Experimental results

NpN (NaCl type) by measurement -> saturation moment per atom 0.7 μB